GaAs (film, sputtered, visible) by measurement -> refractive index 3.8
Ag3AsS3 (at 1152 nm, proustite, in the basal plane) by measurement -> refractive index 2.8
CaCuSiO4(H2O) (P21/c, at 589 nm, stringhamite, least principal value) by measurement -> refractive index 1.7
Na3Ca2(SO4)3OH (at 589 nm, in the basal plane) by measurement -> refractive index 1.6
FeSi2 (film, at 400 nm, β, orthorhombic, epitaxial on Si) by measurement -> refractive index 3.3
Hg2ClO (C2/c, at 671 nm, terlinguaite, greatest principal value) by measurement -> refractive index 2.7
SiO2 (at 760 nm, quartz, left-handed circular component, light along optic axis, right-handed quartz, in the basal plane) by measurement -> refractive index 1.5
CaZrSi2O7 (C2, at 589 nm, gittinsite, natural, least principal value) by measurement -> refractive index 1.7
ZnS (at 600 nm, uniaxial crystal, along c) by measurement -> refractive index 2.4
BaCe(CO3)2F (at 589 nm, huanghoite, natural mineral, Ce about half of the rare earths, in the basal plane) by measurement -> refractive index 1.8
LiNbO3 (at 1060 nm, 298 K) by measurement -> refractive index 2.2
CaF2 (Fm-3m, fluorite, visible light) by measurement -> refractive index 1.4
LiNbO3 (at 3391.3 nm, congruent composition, absolute index (relative to vacuum), in the basal plane, 293 K) by measurement -> refractive index 2.1
Pt (at 257 nm, electrolytic) by measurement -> refractive index 1.2
KI (at 656 nm, cubic) by measurement -> refractive index 1.7
CaWO4 (at 589 nm, scheelite, greatest principal value) by measurement -> refractive index 1.9